| Material | Band gap (eV) |
|---|---|
| silver gallium germanium sulfide | 2.8 |
| Cu2Ga4Te7 | 1.04 |